Experimental results

In the laboratory, GaPd2 (Co2Si type) shows a unit cell of a = 5.493 Å, b = 4.064 Å, c = 7.814 Å. In the laboratory, SrTl (cubic) shows a unit cell of a = 4.032 Å.